Reported measurements

In the laboratory, Y (low-temperature limit) shows a Debye temperature of 256 K.
According to lab measurements, InSb (from liquid-helium-range heat capacity, calorimetric) has a Debye temperature of 200 K.
According to lab measurements, SrY2O4 (Pnma, polycrystal, from room-temperature sound velocities, elastic) has a Debye temperature of 471 K.
According to lab measurements, Pb (fcc, calorimetric, 298 K) has a Debye temperature of 87 K.
According to lab measurements, Mo (bcc, calorimetric, 298 K) has a Debye temperature of 377 K.
According to lab measurements, Ag (calorimetric, 4 K) has a Debye temperature of 237 K.
According to lab measurements, Si (300 K) has a Debye temperature of 689 K.
According to lab measurements, Cu (from low-temperature heat capacity, calorimetric) has a Debye temperature of 335 K.
According to lab measurements, Sr(NO3)2 (from elastic constants, NO3 counted as one unit, elastic) has a Debye temperature of 211 K.
According to lab measurements, W (calorimetric) has a Debye temperature of 380 K.
In the laboratory, Dy (Debye fit near T = 0.3 theta, calorimetric) shows a Debye temperature of 210 K.
In the laboratory, Sb (approximate value) shows a Debye temperature of 210 K.
In the laboratory, Ba8Cd7.6Ge38.4 (type-I clathrate, calorimetric) shows a Debye temperature of 192 K.
In the laboratory, Al (mostly from very low temperature heat capacity, calorimetric) shows a Debye temperature of 428 K.
In the laboratory, Ti0.47V0.53 (β, derived from measured elastic constants by VRH averaging, elastic) shows a Debye temperature of 355 K.
In the laboratory, GaSb (cubic) shows a Debye temperature of 240 K.